Experimental results

By experiment, one obtains for La0.6Ca0.4MnO3 (perovskite, pseudocubic cell) a unit cell of a = 3.84 Å. By experiment, one obtains for Er(OH)2Cl (2s orthorhombic Ln(OH)2Cl type) a unit cell of a = 6.2 Å, b = 3.61 Å, c = 12.55 Å. By experiment, one obtains for KAlSi2O6 (leucite, cubic, high-temperature form, above 625 C) a unit cell of a = 13.4 Å. By experiment, one obtains for CoF2 (P42/mnm, rutile) a unit cell of a = 4.695 Å, c = 3.179 Å.